Experimental results

Researchers measured Cu (enthalpy of atomisation at 298 K, 298 K) and found that its cohesive energy is 338 kJ/mol. Researchers measured Ho (enthalpy of sublimation) and found that its cohesive energy is 301 kJ/mol. Researchers measured Mn (atomisation enthalpy at 25 C, 298 K) and found that its cohesive energy is 283 kJ/mol. Researchers measured Po (standard atomization enthalpy) and found that its cohesive energy is 144 kJ/mol. Researchers measured Cs (enthalpy of sublimation to atoms) and found that its cohesive energy is 78 kJ/mol. Researchers measured Tl (enthalpy of formation of monatomic gas) and found that its cohesive energy is 181 kJ/mol. When Y (hcp, standard enthalpy of atomisation, 298 K) is measured, the cohesive energy is 423 kJ/mol. Researchers measured Sn (enthalpy of atomisation) and found that its cohesive energy is 301 kJ/mol. When Mn (cubic, atomization enthalpy at 298 K, 298 K) is measured, the cohesive energy is 281 kJ/mol. Researchers measured Be (atomisation enthalpy at 298 K from standard-state element, 298 K) and found that its cohesive energy is 324 kJ/mol. When Se (atomisation enthalpy at 298 K, 298 K) is measured, the cohesive energy is 227 kJ/mol. When Ce (standard enthalpy of atomisation) is measured, the cohesive energy is 423 kJ/mol. When Sb (standard enthalpy of atomisation) is measured, the cohesive energy is 262 kJ/mol. When Pd (enthalpy of atomization) is measured, the cohesive energy is 390 kJ/mol. Researchers measured Ra (enthalpy of atomization at 298.15 K, 298.15 K) and found that its cohesive energy is 159 kJ/mol. When Cs (enthalpy of atomisation) is measured, the cohesive energy is 76 kJ/mol.